Laboratory data

When Ba3MgTa2O9 (ceramic, at 10 GHz) is measured, the static permittivity is 25.

When (Na0.5La0.5TiO3)0.3(Li0.5Sm0.5TiO3)0.7 (ceramic, perovskite, at microwave frequency) is measured, the static permittivity is 117.

When Y2O2S (approximate value) is measured, the static permittivity is 18.

When Y2O3 (microwave, hundreds of MHz to tens of GHz) is measured, the static permittivity is 12.

Researchers measured (Mg0.6Zn0.4)0.95Co0.05TiO3 (ceramic, rhombohedral, at microwave frequencies) and found that its static permittivity is 20.

Researchers measured Hg0.79Cd0.21Te (77 K) and found that its static permittivity is 18.

Researchers measured Al2O3 (ceramic, alumina circuit substrate, microwave) and found that its static permittivity is 9.9.

When BeO (ceramic, microwave substrate, 99.5% BeO) is measured, the static permittivity is 6.6.

When Co4Nb2O9 (ceramic, corundum-type, at microwave frequencies) is measured, the static permittivity is 16.

Researchers measured S (Fddd, orthorhombic, principal axis III, greatest principal value) and found that its static permittivity is 4.8.

Researchers measured BeO (ceramic, 99.5% purity substrate) and found that its static permittivity is 7.

When BaSnO3 is measured, the static permittivity is 18.